Experimental results

Q: What formation enthalpy has been measured for PuBr3 (Cmcm, 298 K)?
A: -793.3 kJ/mol.

Q: What formation enthalpy has been measured for NaAlSi3O8 (albite, 298.15 K)?
A: -3935 kJ/mol.

Q: What formation enthalpy has been measured for Mg3(PO4)2 (farringtonite, 298.15 K)?
A: -3745.1 kJ/mol.

Q: What formation enthalpy has been measured for SiO2 (trigonal, 298 K)?
A: -910.86 kJ/mol.

Task: give the experimental result for NaH2PO4(H2O)2 (298 K).
Answer: formation enthalpy -2128 kJ/mol

Q: What formation enthalpy has been measured for CaMoO4 (powellite, tetragonal, 298 K)?
A: -1546 kJ/mol.

Task: give the experimental result for CaBr2 (298 K).
Answer: formation enthalpy -680.4 kJ/mol

Q: What formation enthalpy has been measured for CuO (298 K)?
A: -157.17 kJ/mol.

Q: What formation enthalpy has been measured for Ag2S (argentite, 298 K)?
A: -29.4 kJ/mol.

Q: What formation enthalpy has been measured for (NH4)2S2O8 (298 K)?
A: -1648.1 kJ/mol.

Q: What formation enthalpy has been measured for Sn (Fd-3m, gray, 286.2 K)?
A: -2.25 kJ/mol.

Q: What formation enthalpy has been measured for NiS (R3m, millerite, 298 K)?
A: -84.9 kJ/mol.

Task: give the experimental result for ZnFe2O4.
Answer: formation enthalpy -1169.4 kJ/mol

Q: What formation enthalpy has been measured for MgSeO4(H2O)1 (powder, 298.15 K)?
A: -1298.2 kJ/mol.

Q: What formation enthalpy has been measured for RbClO4 (298 K)?
A: -434.7 kJ/mol.

Task: give the experimental result for TiC (from decomposition into solid Ti and C, 298 K).
Answer: formation enthalpy -190.4 kJ/mol

Task: give the experimental result for CoO (298 K).
Answer: formation enthalpy -237.7 kJ/mol

Task: give the experimental result for Fe3Al2Si3O12 (almandine, 298 K).
Answer: formation enthalpy -5260.6 kJ/mol

Task: give the experimental result for SmCl3(H2O)6 (monoclinic).
Answer: formation enthalpy -2873 kJ/mol

Task: give the experimental result for Fe2O3 (α).
Answer: formation enthalpy -825 kJ/mol

Q: What formation enthalpy has been measured for InF3?
A: -1189 kJ/mol.

Task: give the experimental result for In2O3 (298 K).
Answer: formation enthalpy -926.4 kJ/mol

Q: What formation enthalpy has been measured for Co0.756Al0.244(OH)2(CO3)0.1202(NO3)0.0036(H2O)0.710 (hydrotalcite, 298 K)?
A: -967.89 kJ/mol.

Q: What formation enthalpy has been measured for Au2P3 (relative to white phosphorus, 298 K)?
A: -97.5 kJ/mol.

Task: give the experimental result for GaN.
Answer: formation enthalpy -160 kJ/mol

Task: give the experimental result for CuBr2 (298.15 K).
Answer: formation enthalpy -141.8 kJ/mol

Q: What formation enthalpy has been measured for BeCl2 (SiS2 type)?
A: -494 kJ/mol.

Task: give the experimental result for CsCl (CsCl type, 298 K).
Answer: formation enthalpy -433 kJ/mol

Q: What formation enthalpy has been measured for HgCl2 (orthorhombic, 298.15 K)?
A: -225.9 kJ/mol.

Task: give the experimental result for CrSi2 (hexagonal, 298 K).
Answer: formation enthalpy -100.5 kJ/mol

Q: What formation enthalpy has been measured for Cu3Sn (ε, nominal composition Cu0.748Sn0.252, 298 K)?
A: -32.9 kJ/mol.

Task: give the experimental result for FeS.
Answer: formation enthalpy -100.6 kJ/mol